Laboratory data

Ca3(PO4)2 (P21/c, α) by measurement -> density 2.863 g/cm³
IBr (298 K) by measurement -> density 4.42 g/cm³
Cd(NO3)2(H2O)4 by measurement -> density 2.46 g/cm³
Ba3Cu2Fe24O41 (P63/mmc, Z-type hexaferrite) by measurement -> density 5.37 g/cm³
InLaSe3 (hexagonal, directly measured density, not X-ray) by measurement -> density 5.78 g/cm³
Tl0.8K0.2Fe3(SO4)2(OH)6 (dorallcharite) by measurement -> density 3.85 g/cm³
TaSi2 by measurement -> density 9.2 g/cm³
ZnI2 (CdI2 type) by measurement -> density 4.7 g/cm³
GaN (298 K) by measurement -> density 6.09 g/cm³
Pu0.967Ga0.033 (Fm-3m, δ (fcc), δ-Pu stabilised with 1 wt% Ga, 300 K) by measurement -> density 15.75 g/cm³
CaCl2(H2O)6 (nucleated, stabilized commercial product) by measurement -> density 1.71 g/cm³
AgBr (bromargyrite) by measurement -> density 6.5 g/cm³
Na5AgGe2S7 (monoclinic, calculated from lattice parameters) by measurement -> density 2.912 g/cm³
Ca2ZnBe(PO4)2(PO3OH)(H2O)4 (P-1, ehrleite, calculated from cell) by measurement -> density 2.62 g/cm³
SnTe (Fm-3m, galenite, solid at the melting point, 1063 K) by measurement -> density 6.15 g/cm³
CaAl2Si6O16(H2O)5 (epistilbite, calculated from X-ray cell) by measurement -> density 2.266 g/cm³
NbB (orthorhombic, calculated from the unit cell) by measurement -> density 7.6 g/cm³
As2S3 (orpiment, monoclinic) by measurement -> density 3.46 g/cm³
FeAsO4(H2O)2 (scorodite, specific gravity, natural mineral, 298 K) by measurement -> density 3.28 g/cm³
TiO2 (brookite) by measurement -> density 4.12 g/cm³
B (β (rhombohedral)) by measurement -> density 2.35 g/cm³
CaAl2(CO3)2(OH)4(H2O)3 (alumohydrocalcite, calculated from unit cell) by measurement -> density 2.213 g/cm³
La2O3 (theoretical full density) by measurement -> density 6.51 g/cm³
Th (Im-3m, β, bcc, phase stable at 1360-1750 C) by measurement -> density 11.1 g/cm³
CaTiSiO5 (sphene (titanite), monoclinic) by measurement -> density 3.5 g/cm³
BeTe (F-43m, sphalerite) by measurement -> density 5.09 g/cm³
AgCuS (stromeyerite) by measurement -> density 6.26 g/cm³
NaNO3 (R-3c, calcite type) by measurement -> density 2.267 g/cm³
Sr14AlSb11 (tetragonal, X-ray density, 130 K) by measurement -> density 4.82 g/cm³
Gd2Fe14B (tetragonal) by measurement -> density 7.94 g/cm³
Gd2.1Co16.8 (R-3m, Th2Zn17 type) by measurement -> density 8.81 g/cm³
Cs (printed as specific gravity) by measurement -> density 1.873 g/cm³